Values from experiment

formula & method & isomer shift [mm/s] \\
\hline
Eu0.6Gd0.4FeO3 (against alpha-Fe, for Fe, 298 K) & experiment & 0.34 \\
PrFe4B4 (R1+eFe4B4 tetragonal (eta phase), relative to iron at room temperature; approximate formula, slight rare-earth excess, for Fe, 300 K) & experiment & 0.032 \\
Fe79P13B8 (amorphous, average, relative to pure iron, for Fe, 298 K) & experiment & 0.14 \\
Mn2SnO4 (Fd-3m, spinel, relative to SnO2, for Sn, 298 K) & experiment & 0.25 \\
FeSn2 (I4/mcm, CuAl2 type, relative to β-Sn, for Sn) & experiment & -0.33 \\
Y3Fe5O12 (Ia-3d, garnet, a site, against Fe57 in stainless steel source, for Fe, 85 K) & experiment & 0.6 \\
Rb2SnCl6 (relative to BaSnO3 source, for Sn, 80 K) & experiment & 0.43 \\
Y2Fe14B (8j2 site, vs 57Co in Pd source, for Fe, 298 K) & experiment & -0.11 \\
Fe6(OH)12SO4 (green rust two, GR2(SO4), relative to alpha-Fe; Fe(III) site D3; interlayer water omitted from formula, for Fe, 78 K) & experiment & 0.47 \\
KSbF6 (relative to InSb, for Sb) & experiment & 12.3 \\
Zn2MnCrFe2O8 (relative to Fe metal, for Fe, 295 K) & experiment & 0.38 \\
Fe2O3 (R-3c, powder, α (corundum-related), relative to α-iron; Mg-doped (2.32% Mg), for Fe, 298 K) & experiment & 0.38 \\
Ca2.5Th0.5Zr2Fe3O12 (garnet, relative to alpha-Fe, tetrahedral site T2, for Fe, 298 K) & experiment & 0.243 \\
Li3Fe2(PO4)3 (relative to α-Fe, for Fe, 300 K) & experiment & 0.4095 \\
Mn0.9Fe0.1Te2 (Pa-3, powder, pyrite, vs metallic iron at room temperature, for Fe, 102 K) & experiment & 0.91 \\
Au (relative to 197Pt in Pt foil source, for Au, 4.2 K) & experiment & -1.2 \\